Measured properties

compound	magnetic order (lab-measured)
PuH3 (hexagonal)	ferromagnetic
Gd2Mo2O7 (pyrochlore, near oxygen stoichiometry)	ferromagnetic
RbFeF4 (along c, 4.2 K)	antiferromagnetic
TbOCl (P4/nmm)	antiferromagnetic
Tb (moments in hexagonal plane, below Curie temperature; helical phase at higher temperature)	ferromagnetic
Ni3S4 (polydymite, itinerant electron, metallic)	ferrimagnetic
FeMn (fcc, four non-collinear sublattices)	antiferromagnetic
Cr2F5 (weak canting)	antiferromagnetic
BiFeO3 (R3c, perovskite, G-type with spatial spin modulation)	antiferromagnetic
NdCo2Ge2 (collinear, below 12 K)	antiferromagnetic
Fe2O3 (R-3c, hematite, canted, weak spontaneous moment)	antiferromagnetic
Ba2Ni2Fe12O22 (Y-type hexagonal ferrite)	ferrimagnetic
LiErF4 (I41/a, scheelite, moments in the ab plane)	antiferromagnetic
Tb5Si2Ge2	ferromagnetic
FeTe (P4/nmm, PbO structure)	antiferromagnetic
Cd0.5Ni0.5Fe2O4	ferrimagnetic